## Pb (Fm-3m, fcc, mean over 0-100 C, 273 to 373 K)
Experimental results
heat capacity: 26.9 J/(mol K)

## FeS (troilite, 298.15 K)
Experimental results
heat capacity: 50.5 J/(mol K)